Experimental results

- H2SeO4: heat of fusion (experimental) 14 kJ/mol
- Tl: heat of fusion (experimental) 4.1 kJ/mol
- DyCl3 (beta): heat of fusion (experimental) 26 kJ/mol
- Mg: heat of fusion (experimental) 8.7 kJ/mol
- KNO3: heat of fusion (experimental) 9.8 kJ/mol
- FeGe2: heat of fusion (experimental) 71 kJ/mol
- NaCl: heat of fusion (experimental) 28 kJ/mol
- HF (solid): heat of fusion (experimental) 3.9 kJ/mol
- TlNO3: heat of fusion (experimental) 9.6 kJ/mol
- I2: heat of fusion (experimental) 15 kJ/mol
- Cu2S: heat of fusion (experimental) 13 kJ/mol
- NiSi: heat of fusion (experimental) 44 kJ/mol
- CdTe: heat of fusion (experimental) 48 kJ/mol
- NH4I: heat of fusion (experimental) 21 kJ/mol
- ReF6 (cubic): heat of fusion (experimental) 4.6 kJ/mol
- CaCl2: heat of fusion (experimental) 28 kJ/mol
- AlCl3: heat of fusion (experimental) 35 kJ/mol
- NiBr2: heat of fusion (experimental) 56 kJ/mol
- Sn (tetragonal): heat of fusion (experimental) 7 kJ/mol
- Mn (delta): heat of fusion (experimental) 12 kJ/mol
- UO2Cl2 (orthorhombic): heat of fusion (experimental) 44 kJ/mol
- KBr: heat of fusion (experimental) 26 kJ/mol
- Ba(OH)2: heat of fusion (experimental) 17 kJ/mol
- Au (fcc): heat of fusion (experimental) 13 kJ/mol